In the laboratory, Ni0.74Al0.26 (polycrystal, nominal composition, includes residual resistivity 10.31 uohm cm, 300 K) shows a resistivity of 36 μΩ cm. According to lab measurements, Au0.982Ag0.018 (99 wt% Au, 100 K) has a resistivity of 1.2 μΩ cm. According to lab measurements, Pt (bulk) has a resistivity of 11 μΩ cm. In the laboratory, Ag (conductivity, phonon-limited (ideal) part, 300 K) shows a resistivity of 1.6 μΩ cm.